composition, source, density [g/cm³]
NH4BPO4F (cubic), measured, 2.168
"Ni0.8Fe0.2 (film, 101.3 nm film on glass)", measured, 8.46